composition & method & ordered moment [μB] \\
\hline
Pb2Sr2PrCu3O8 (for Pr) & experiment & 1.4 \\
Nd2Mo2O7 (pyrochlore, approximate, for Nd) & experiment & 1.5 \\
Th2Fe17 (weighted average over sites, for Fe, 85 K) & experiment & 1.97 \\
AuMn (for Mn) & experiment & 4.6 \\